As measured, Fe is found to have a density of 7810 kg/m³.

As measured, NaBH4 (298 K) is found to have a density of 1070 kg/m³.